Values from experiment

Measurements on Co (film, evaporated on cleaved Si in ultrahigh vacuum) yield a work function of 4.97 eV.
By experiment, one obtains for InP ((100) face, cleaned and annealed surface) a work function of 4.65 eV.
Measurements on WSi2 (film, silicide layer in test diode structures) yield a work function of 4.8 eV.
By experiment, one obtains for Mn (average of many determinations) a work function of 3.83 eV.
Measurements on Sr (Fm-3m, fcc) yield a work function of 2.74 eV.
By experiment, one obtains for YbB6 (extrapolated to 0 K; increases linearly with temperature) a work function of 3.13 eV.
Measurements on Eu (film, polycrystalline) yield a work function of 2.5 eV.
By experiment, one obtains for Ag ((100) face, vacuum level relative to Fermi level) a work function of 4.43 eV.
By experiment, one obtains for MoS2 (1T, approximate, nanosheet converted from 2H by n-butyllithium) a work function of 4.2 eV.
Measurements on Au (polycrystal) yield a work function of 5.2 eV.
By experiment, one obtains for Cr (polycrystal) a work function of 4.58 eV.
By experiment, one obtains for Cr a work function of 4.59 eV.
By experiment, one obtains for Fe (one particular crystal face) a work function of 4.68 eV.
Measurements on Ge (film, approximate, lower of two photoelectric thresholds, linked to acceptor level, UHV-evaporated film) yield a work function of 5 eV.
By experiment, one obtains for GaAs (film, (001) face, c(4x4) reconstruction) a work function of 4.85 eV.
Measurements on Ge (Fd-3m, diamond, 300 K) yield a work function of 4.8 eV.
By experiment, one obtains for Re (hcp, Richardson constant 0.52 MA/m2K2) a work function of 4.8 eV.
Measurements on Li (Im-3m, film, (111) face, bcc, deposited on W(111), face not verified) yield a work function of 2.89 eV.
By experiment, one obtains for CdTe (p-type, approximate value) a work function of 5.5 eV.
Measurements on W ((320) face) yield a work function of 4.4 eV.
Measurements on Ni (paramagnetic, above Curie point, 1108 K) yield a work function of 5.2 eV.
Measurements on Pd yield a work function of 5.41 eV.
By experiment, one obtains for Au ((110) face, fcc) a work function of 5.2 eV.
By experiment, one obtains for Bi a work function of 4.6 eV.